Measured properties

| formula | thermal conductivity [W/(m K)], measured |
|---|---|
| CoSn1.5Te1.5 (skutterudite, approximate, extrapolated to room temperature, 298 K) | 2.8 |